By experiment, one obtains for Li an elastic constant C44 of 11.58 GPa. Measurements on RbCl (210 K) yield an elastic constant C44 of 4.84 GPa. By experiment, one obtains for Na an elastic constant C44 of 4 GPa. Measurements on CuCl yield an elastic constant C44 of 15.35 GPa.